Laboratory data

As measured, Mg2Si2O6 (Pbca, orthopyroxene, mean of six M1-O bonds, for Mg-O) is found to have a bond length of 2.078 Å.

As measured, CaAlF5 (mean, 7-coordinate Ca, for Ca-F) is found to have a bond length of 2.318 Å.

As (A7, for As-As, 293 K) was studied experimentally, and its bond length equals 2.51 Å.

CdSe (same value given for zincblende and wurtzite forms, for Cd-Se) was studied experimentally, and its bond length equals 2.63 Å.

As measured, RbCu4S3 (P4/mmm, for Rb-S) is found to have a bond length of 3.39 Å.

SnSb (Fm-3m, NaCl type, for Sn-Sb) was studied experimentally, and its bond length equals 3.06 Å.

Fe2La2S5 (Cmc21, mean, tetrahedral Fe site, for Fe-S) was studied experimentally, and its bond length equals 2.32 Å.

As measured, Ca0.923Dy0.077S1.0385 (Fm-3m, powder, NaCl type, mean cation-S distance, cation vacancies, prepared at 1200 C, for (Ca,Dy)-S) is found to have a bond length of 2.847 Å.

As measured, Ni (fcc, for Ni-Ni, 293 K) is found to have a bond length of 2.491 Å.

Al0.015V0.985O2 (M2 (monoclinic), short distance in paired V(1) chain, for V-V) was studied experimentally, and its bond length equals 2.54 Å.

CoSe2 (Pa-3, pyrite, for Co-Se) was studied experimentally, and its bond length equals 2.44 Å.

As measured, GaP (F-43m, zincblende, for Ga-P, 298 K) is found to have a bond length of 2.35 Å.

As measured, NaNH4SeO4(H2O)2 (II, Na(I)-O7, for Na-O, 148 K) is found to have a bond length of 2.39 Å.

As measured, Y3Fe5O12 (Ia-3d, garnet, shorter of two Y-O distances, for Y-O) is found to have a bond length of 2.37 Å.

Co(NH3)5(S2O3)Cl(H2O) (Pnma, shorter of two S-O distances, for S-O) was studied experimentally, and its bond length equals 1.441 Å.

As measured, LiFePO4 (Pnma, olivine type, T-O(3) bond of tetrahedron, for P-O) is found to have a bond length of 1.555 Å.